Experimental results

formula, source, piezoelectric coefficient d31 [pC/N]
"CdS (P63mc, wurtzite)", measured, -5.18
AlN, measured, -1.8
LiTaO3, measured, -3.08
Pb(Mg0.1933Nb0.3867Ti0.42)O3, measured, -91
"Pb0.80Ca0.20TiO3 (ceramic, poled, 298 K)", measured, -1.33
"ZnO (hexagonal, 298 K)", measured, -4.7
"PbTi0.343Zr0.5684V0.0686Cd0.01W0.01O3 (ceramic, poled)", measured, -135
"BaTiO3 (film, poled 10 um film clamped on zirconia, annealed 1200 C, grain size 1.4 um)", measured, -70
"PbLi0.015Mg0.0198Nb0.0852Zr0.44Ti0.44O3 (ceramic, 0.7 wt% MnO2 added, poled, density 7.90 g/cm3, wet milled after calcination)", measured, -64.7
"PbNb2O6 (ceramic, tungsten bronze, orthorhombic)", measured, -9
NH4B5O8(H2O)4, measured, -6.6
"Pb(Zn0.3333Nb0.6667)0.92Ti0.08O3 ([001]-poled, multidomain, effective 4mm symmetry, 298 K)", measured, -1455
"(PbMg0.3333Nb0.6667O3)0.71(PbTiO3)0.29 (poled, small signal)", measured, -699
"Pb(Ni0.3333Nb0.6667)0.5Ti0.35Zr0.15O3 (film, converse effect at 1 kV/mm, 10 um film on zirconia, annealed 950 C, MnO-added, 298 K)", measured, -220
ZnO (zincite), measured, -5.12
BaTiO3 (ceramic), measured, -56
"K0.5Na0.5NbO3 (undoped, magnitude only)", measured, 31
"BaTiO3 (tetragonal, [111]-poled multidomain, 8 um domains, along [111], 298 K)", measured, -159.2
"PbNb2O6 (ceramic, poled)", measured, -5
LiNa3(MoO4)2(H2O)6 (sign undetermined), measured, 1.3
"PbZr0.48Ti0.52O3 (film, magnitude only, sign not given; converse effect, pulse poled at 100 V, morphotropic boundary composition)", measured, 105
"PbNb2O6 (ceramic, approximate, poled ceramic)", measured, -9
"(Pb(Mg0.3333Nb0.6667)O3)0.67(PbTiO3)0.33 (domain-engineered, 298 K)", measured, -1330
PbZr0.54Ti0.46O3 (bulk), measured, -60.2
CdS (hexagonal), measured, -5
NaNO2, measured, -1.1
"BaTiO3 (ceramic, poled ceramic)", measured, -78
AlN (film), measured, -2.65
"PbZn0.3067Nb0.6133Ti0.08O3 (PZN-8%PT, domain-engineered crystal)", measured, -1460
"AlN (P63mc, wurtzite, 298 K)", measured, -2.65
"BaTiO3 (ceramic, poled pure ceramic, density 5.85 g/cm3)", measured, -94.7
ZnO (converted from tabulated e coefficients and stiffnesses), measured, -5.4